Energy gap
- HgIn2S4: 2.0 eV
- Cd2Hg2Br2S2: 2.41 eV
- Hg3Te2I2: 1.93 eV
- SrHgSnS4: 2.72 eV